## W2C (298 K)
Experimental results
formation enthalpy: -26.359 kJ/mol

## MoCl2 (298.15 K)
Experimental results
formation enthalpy: -285.8 kJ/mol

## Fe3C (α, 298 K)
Experimental results
formation enthalpy: 25.12 kJ/mol

## Mg3Si4O10(OH)2 (298 K)
Experimental results
formation enthalpy: -5915.9 kJ/mol

## MgB4 (298 K)
Experimental results
formation enthalpy: -105.1 kJ/mol

## Ta2O5
Experimental results
formation enthalpy: -2089.2 kJ/mol

## Rb2O (cubic, 298 K)
Experimental results
formation enthalpy: -338.9 kJ/mol

## BaSO4 (298 K)
Experimental results
formation enthalpy: -1423 kJ/mol

## Fe3O4 (α, 298 K)
Experimental results
formation enthalpy: -1118.4 kJ/mol

## Fe3P (relative to white phosphorus, 298 K)
Experimental results
formation enthalpy: -164.1 kJ/mol

## Dy2WO6 (298 K)
Experimental results
formation enthalpy: -2866 kJ/mol

## K2CO3 (298 K)
Experimental results
formation enthalpy: -1145 kJ/mol

## PdTe (298.15 K)
Experimental results
formation enthalpy: -51.93 kJ/mol

## CdCl2(NH3)10
Experimental results
formation enthalpy: -1293 kJ/mol

## Bi2Te3 (R-3m, 298 K)
Experimental results
formation enthalpy: -77.4 kJ/mol

## Nd2O3 (A-type hexagonal, 298 K)
Experimental results
formation enthalpy: -1810 kJ/mol